## CsI (300 K)
Experimental results
linear thermal expansion coefficient: 48 10⁻⁶/K

## TiB
Experimental results
linear thermal expansion coefficient: 8.6 10⁻⁶/K

## ZrO2 (ceramic, commercial gauge block ceramic)
Experimental results
linear thermal expansion coefficient: 10 10⁻⁶/K

## BaCe0.8Y0.2O3 (perovskite, oxygen-deficient (O3-delta), in vacuum, 373 to 1123 K)
Experimental results
linear thermal expansion coefficient: 9.94 10⁻⁶/K

## (Fe0.93Ni0.07)3C (polycrystal, cementite, mean from 293 K to Curie temperature, along a, 293 K)
Experimental results
linear thermal expansion coefficient: 7 10⁻⁶/K

## Yb2SiO5 (ceramic, 298 to 1723 K)
Experimental results
linear thermal expansion coefficient: 6.65 10⁻⁶/K

## Ti (P63/mmc, hcp, in the basal plane)
Experimental results
linear thermal expansion coefficient: 11.03 10⁻⁶/K

## WC (coating material)
Experimental results
linear thermal expansion coefficient: 3.8 10⁻⁶/K

## Ta2Be17 (polycrystal, 300 to 1755 K)
Experimental results
linear thermal expansion coefficient: 15.7 10⁻⁶/K

## Na (recommended values, 100 K)
Experimental results
linear thermal expansion coefficient: 45 10⁻⁶/K

## Si3N4 (ceramic, conventional crystalline ceramic)
Experimental results
linear thermal expansion coefficient: 2.7 10⁻⁶/K

## Fe2B (298 K)
Experimental results
linear thermal expansion coefficient: 10.8 10⁻⁶/K

## Zr (P63/mmc, α (hcp), 298 K)
Experimental results
linear thermal expansion coefficient: 5.89 10⁻⁶/K

## Pb (normal state, 4 K)
Experimental results
linear thermal expansion coefficient: 0.1 10⁻⁶/K

## CrB2 (293 to 1473 K)
Experimental results
linear thermal expansion coefficient: 11.2 10⁻⁶/K

## RbTi2(PO4)3 (NZP type, along c, 301 to 1273 K)
Experimental results
linear thermal expansion coefficient: 3.15 10⁻⁶/K

## Rh (powder, 825 K)
Experimental results
linear thermal expansion coefficient: 10.88 10⁻⁶/K

## Nb (293 to 373 K)
Experimental results
linear thermal expansion coefficient: 7 10⁻⁶/K

## NH4Cl (solid, 313 K)
Experimental results
linear thermal expansion coefficient: 62.55 10⁻⁶/K

## Y3Al5O12 (Ia-3d, along [111])
Experimental results
linear thermal expansion coefficient: 7.8 10⁻⁶/K

## LiGaO2 (β, orthorhombic, along a)
Experimental results
linear thermal expansion coefficient: 1.7 10⁻⁶/K

## Al2O3 (ceramic, nominally 99.5% pure, 298 to 1073 K)
Experimental results
linear thermal expansion coefficient: 7.9 10⁻⁶/K

## Mg (473 K)
Experimental results
linear thermal expansion coefficient: 28.8 10⁻⁶/K

## Bi2Te3 (along c, 300 K)
Experimental results
linear thermal expansion coefficient: 21.3 10⁻⁶/K